## CsSn2I5 (orange form)
Experimental results
unit cell: a = 6.4 Å, c = 16.05 Å

## ZnSn(SO4)3 (rhombohedral)
Experimental results
unit cell: a = 8.262 Å, c = 22.684 Å

## Co3B (Fe3C type)
Experimental results
unit cell: a = 4.411 Å, b = 5.235 Å, c = 6.635 Å

## ScOF (monoclinic (baddeleyite))
Experimental results
unit cell: a = 5.167 Å, b = 5.147 Å, c = 5.247 Å

## Sr(Sc0.5Os0.5)O3 (Fm-3m, (NH4)3FeF6 type)
Experimental results
unit cell: a = 8.02 Å

## Mn2Gd8(SiO4)6O2 (P63/m, apatite)
Experimental results
unit cell: a = 9.34 Å, c = 6.79 Å

## InSb (zincblende)
Experimental results
unit cell: a = 6.479 Å

## (Ag0.25Zn0.75)2Mg (P63/mmc, C36)
Experimental results
unit cell: a = 5.24 Å, c = 17.27 Å

## GaN (P63mc, wurtzite)
Experimental results
unit cell: a = 3.18 Å, c = 5.166 Å

## Y2SiO4Se (orthorhombic)
Experimental results
unit cell: a = 5.994 Å, b = 6.922 Å, c = 10.769 Å

## ThC0.99 (Fm-3m, NaCl type)
Experimental results
unit cell: a = 5.346 Å

## HBO2 (α, orthorhombic, 298 K)
Experimental results
unit cell: a = 9.688 Å, b = 6.261 Å, c = 8.046 Å